According to lab measurements, Si (from heat capacity near T = half theta, calorimetric) has a Debye temperature of 630 K.
According to lab measurements, Ti (from data near half the Debye temperature, calorimetric) has a Debye temperature of 355 K.
In the laboratory, LiF (Fm-3m, rocksalt, zero-temperature value from experimental elastic constants, elastic) shows a Debye temperature of 734 K.
In the laboratory, U (low-temperature limit, calorimetric) shows a Debye temperature of 248 K.
In the laboratory, Gd (elastic) shows a Debye temperature of 181.5 K.
According to lab measurements, Be (from heat capacity near T = half theta, calorimetric) has a Debye temperature of 940 K.
In the laboratory, Si shows a Debye temperature of 646 K.
In the laboratory, Ti0.7287Nb0.2656Mn0.0057 (Im-3m, bcc, beta-annealed and quenched, calorimetric) shows a Debye temperature of 232 K.
According to lab measurements, La2CuO4 (nominal oxygen content, calorimetric) has a Debye temperature of 460 K.
According to lab measurements, Rb (from about half the Debye temperature up to it, calorimetric) has a Debye temperature of 63 K.
In the laboratory, KBr (low-temperature limit, calorimetric, 0 K) shows a Debye temperature of 174 K.
According to lab measurements, Hf has a Debye temperature of 252 K.
In the laboratory, Ir (chosen to fit specific heat at 100-300 K, calorimetric, 100 to 300 K) shows a Debye temperature of 280 K.
According to lab measurements, TiC (300 K) has a Debye temperature of 929 K.
According to lab measurements, Mo4O11 (η, calorimetric) has a Debye temperature of 330 K.
According to lab measurements, Be (average over temperature range, calorimetric) has a Debye temperature of 980 K.
In the laboratory, V (Im-3m, bcc, 298 K) shows a Debye temperature of 360 K.
According to lab measurements, Al (approximate high-temperature limit, calorimetric) has a Debye temperature of 418 K.
According to lab measurements, Mg3Cd (low-temperature limit, calorimetric) has a Debye temperature of 290 K.
According to lab measurements, Hg (solid) has a Debye temperature of 72 K.
In the laboratory, KBr shows a Debye temperature of 173 K.
In the laboratory, Cs (from data between one third of the Debye temperature and the Debye temperature, resistivity) shows a Debye temperature of 45 K.
In the laboratory, SiO2 (amorphous, Spectrosil fused silica, elastic) shows a Debye temperature of 494 K.
According to lab measurements, Fe2SiO4 (derived from measured elastic moduli at T, elastic, 300 K) has a Debye temperature of 511 K.